Values from experiment

Q: What refractive index has been measured for CaTiO3 (film, sputtered film, visible range)?
A: 1.9.

Q: What refractive index has been measured for NH4FeF4 (at 589 nm, least principal value)?
A: 1.492.